compound	unit cell (experimental)
NaCaAlF6(H2O) (thomsenolite)	a = 5.57 Å, b = 5.5 Å, c = 16.1 Å
Y3Sc2Ga3O12 (Ia-3d, garnet, Cr,Nd-doped)	a = 12.42 Å
(Mg0.91Fe0.09)2SiO4 (Fd-3m, powder, ringwoodite, 298 K)	a = 8.082 Å
Au0.499Cd0.501 (Pm-3m, β, CsCl (B2) type)	a = 3.312 Å
LiNi0.77Co0.1Mn0.1Al0.03O2 (R-3m, powder, α-NaFeO2 type)	a = 2.869 Å, c = 14.215 Å
Fe1.5Cr1.5O4 (Fd-3m, spinel, 298 K)	a = 8.401 Å
TiMg2O4 (Fd-3m, inverse spinel)	a = 8.445 Å
Na2CaMg7(PO4)6 (R-3, chladniite)	a = 14.967 Å, c = 42.595 Å
Cu2O (Pn-3m, cuprite)	a = 4.28 Å
N2 (P213, α, phase stable at or below 35.4 K)	a = 5.667 Å
Nb3Pt (Pm-3n, A15)	a = 5.155 Å
V2ZnO4 (Fd-3m, spinel structure)	a = 8.39 Å
SrMoO3 (perovskite)	a = 3.98 Å
ZrFe2 (Fd-3m, C15 (MgCu2 type))	a = 7.072 Å
Zn2Mn4O8(H2O) (I41/amd, hydrohetaerolite)	a = 5.73 Å, c = 9 Å
AgBiSe2 (P-3m1, hexagonal, 298 K)	a = 4.18 Å, c = 19.67 Å
UCu2Ge2 (I4/mmm, ThCr2Si2 type)	a = 4.058 Å, c = 10.207 Å
Tl2BaFe(NO2)6 (J2_1 or related)	a = 10.55 Å
YbSe	a = 5.93 Å
Ti66.6Al21.5Nb10.2Si1.7 (P63/mmc, α2, phase within two-phase alloy, composition by EDS, along a)	a = 5.79 Å
Ni(NH3)6(SO3F)2 (Fm-3m, K2PtCl6 type)	a = 11.47 Å
PrCo2B2 (I4/mmm, 298 K)	c = 9.932 Å
CaMg(CO3)2 (R-3, dolomite, 299 K)	a = 4.808 Å, c = 16.01 Å
KSe(SeCN)3(H2O)0.5	a = 9.17 Å, b = 13.377 Å, c = 9.057 Å